Measured properties

As measured, Ir4Sc5Si10 (tP38 (Co4Sc5Si10)) is found to have a superconducting temperature of 8.46 K.

As measured, Y2C3 (I-43d, Pu2C3 type, approximate, early samples, depends on carbon content) is found to have a superconducting temperature of 11 K.

As measured, V3Si0.8Sn0.2 (Pm-3n, Cr3Si type) is found to have a superconducting temperature of 12.85 K.

As measured, GdBa2Cu3O7 (approximate, oxygen content 7-delta) is found to have a superconducting temperature of 92 K.

TlCaBa2Cu2O7 (primitive tetragonal) was studied experimentally, and its superconducting temperature equals 90 K.

YBa2Cu3O7 (ceramic, orthorhombic, oxygen content 7-x, x not stated; thermometer error about 3 K) was studied experimentally, and its superconducting temperature equals 92 K.

Ba8Si46 (clathrate-I) was studied experimentally, and its superconducting temperature equals 8 K.

As measured, Nb3Rh0.98Os0.02 (Pm-3n, Cr3Si type) is found to have a superconducting temperature of 2.42 K.

YBa2Cu3O7 (midpoint of specific heat step) was studied experimentally, and its superconducting temperature equals 92.5 K.

Tl2Ba2CaCu2O8 (I4/mmm, Tl-2212, highest value for this oxide) was studied experimentally, and its superconducting temperature equals 115 K.

FeSe0.5Te0.5 (P4/nmm, PbO type, approximate, maximum of Te-doping series) was studied experimentally, and its superconducting temperature equals 15 K.

RuSr2Gd1.3Ce0.7Cu2O10 (I4/mmm, polycrystal, Ru-1222, zero resistance; oxygen-deficient, O10-delta; CeO2 impurity present) was studied experimentally, and its superconducting temperature equals 16 K.

As measured, La1.85Ba0.15CuO4 (onset, broad transition, small Meissner fraction) is found to have a superconducting temperature of 34 K.

As measured, U (β) is found to have a superconducting temperature of 0.8 K.

SnTa3 (Pm-3n, A15, low state of order) was studied experimentally, and its superconducting temperature equals 6.2 K.

Bi2Sr2CaCu2O8 (film, 2212, zero resistivity, c-axis oriented CVD film on MgO, weak 2201 impurity) was studied experimentally, and its superconducting temperature equals 84.5 K.

As measured, TaC is found to have a superconducting temperature of 10.3 K.

As measured, UBe13 (polycrystal, arc cast) is found to have a superconducting temperature of 0.81 K.

Bi2Sr2CaCu2O8 (orthorhombic Bi-2212) was studied experimentally, and its superconducting temperature equals 89 K.

As measured, Ir2.5Sc (Fd-3m, C15) is found to have a superconducting temperature of 2.46 K.

As measured, Nb2.95Ge (Pm-3n, film, A15, transition midpoint, CVD film) is found to have a superconducting temperature of 18.96 K.

As measured, Tl2Ba2CaCu2O8 is found to have a superconducting temperature of 108 K.

HoNi2B2C was studied experimentally, and its superconducting temperature equals 8.674 K.

Tl2Ba2Ca2Cu3O10 (Tl-2223, zero resistance) was studied experimentally, and its superconducting temperature equals 125 K.

As measured, RuSr1.5Ca0.5PbCu2O8 (Ru-1212 type, tetragonal, onset, nominal composition, calcined at 850 C in oxygen) is found to have a superconducting temperature of 21 K.

Nb0.2Re0.8 (I-43m, α-Mn type (χ phase)) was studied experimentally, and its superconducting temperature equals 9.1 K.

As measured, Li0.14ZrNCl (powder, YOF type) is found to have a superconducting temperature of 12.1 K.

As measured, (Cu0.75Mo0.25)Sr2YCu2O7 (P4/mmm, highest Tc, O7+delta) is found to have a superconducting temperature of 88 K.

As measured, Mo0.8Re0.2 (Im-3m, bcc) is found to have a superconducting temperature of 8.5 K.

HgBa2Ca2Cu3O8 (P4/mmm, maximum Tc, oxygen content 8+δ) was studied experimentally, and its superconducting temperature equals 135 K.

Nb3Bi (Pm-3n, A15, high pressure and temperature preparation) was studied experimentally, and its superconducting temperature equals 3.05 K.

Th0.99925U0.00075 was studied experimentally, and its superconducting temperature equals 0.785 K.